Laboratory data

formula, source, unit cell
"NiTe (P63/mmc, powder, NiAs type)", measured, c = 5.365 Å
"HfNCl0.7 (β, approximate, surface lattice spacing on cleaved ab-plane, 4.9 K)", measured, a = 3.6 Å
"(Sn0.94Bi0.06Se)1.127VSe2 (film, misfit layer, VSe2 sublattice)", measured, a = 3.434 Å
MnTe2 (cubic), measured, a = 6.957 Å
Rb2LiSmCl6 (tetragonal elpasolite), measured, "a = 10.427 Å, c = 10.5 Å"
"Pt3Al (Pm-3m, Cu3Au type)", measured, a = 3.876 Å
Na2Se (cubic), measured, a = 6.823 Å
TmBaSrCu3O7 (multiphase sample), measured, "a = 3.784 Å, b = 3.849 Å, c = 11.55 Å"
"Cu3AsS4 (enargite, orthorhombic)", measured, "a = 6.426 Å, b = 7.422 Å, c = 6.144 Å"
Co(NH3)4(NO2)2NO3(H2O) (trans isomer), measured, "a = 10.02 Å, b = 6.02 Å, c = 16.84 Å"
NaCu(CN)2(H2O)2, measured, "a = 3.598 Å, b = 19.655 Å, c = 8.515 Å"
Al2ZnO4 (cubic), measured, a = 8.078 Å
"Pb1.5U2O6F (Fd-3m, pyrochlore)", measured, a = 11.1 Å
"CrTe (P63/mmc, NiAs type)", measured, "a = 3.989 Å, c = 6.223 Å"
CuCdSb (cubic), measured, a = 6.275 Å
"Sr0.75Ba0.25Nb2O6 (ceramic, tetragonal tungsten bronze, 300 K)", measured, "a = 12.42 Å, c = 3.908 Å"
KC16 (KC16 type), measured, "a = 4.94 Å, c = 17.45 Å"
Cu3AsSe4 (298 K), measured, "a = 5.57 Å, c = 10.957 Å"
"RbOs2O6 (Fd-3m, β-pyrochlore)", measured, a = 10.114 Å
"DyAu2Si2 (I4/mmm, powder, ThCr2Si2 type)", measured, "a = 4.218 Å, c = 10.15 Å"
"Tl2Cu5.7Fe0.7SbS4 (I4/mmm, chalcothallite)", measured, "a = 3.827 Å, c = 34.28 Å"
"ErBiTe3 (R-3m, Bi2Te2S type)", measured, "a = 4.12 Å, c = 31.1 Å"
"Th2N3 (P-3m1, hexagonal, La2O3 type)", measured, "a = 3.88 Å, c = 6.18 Å"
Cu4Sn7S16 (trigonal), measured, c = 36.032 Å